Experimental results

As measured, Cu is found to have a stacking-fault energy of 0.045 J/m².